compound & method & unit cell \\
\hline
NbSi2 (hexagonal) & experiment & a = 4.8 Å \\
CeO1.48(C2)0.07 (hexagonal) & experiment & a = 3.9 Å, c = 6.03 Å \\